Values from experiment

Experiments find that VC (cubic) has a microindentation hardness of 2094 kgf/mm². Experiment gives Cr3C2 (polycrystal, load 80-100 g, 10 s; hot-pressed and annealed) a microindentation hardness of 2060 kgf/mm². Experiment gives Cu0.975Sn0.025 (film, electrodeposited, 4.5 wt% Sn) a microindentation hardness of 166 kgf/mm². Experiment gives Be (film, deposited at 760-790 °C, 298 K) a microindentation hardness of 170 kgf/mm². Experiment gives WC ((0001) face, hexagonal) a microindentation hardness of 2100 kgf/mm². Experiments find that UB4 (tetragonal) has a microindentation hardness of 2500 kgf/mm². Experiment gives SiO2 (quartz) a microindentation hardness of 1120 kgf/mm². Experiments find that Ge has a microindentation hardness of 800 kgf/mm².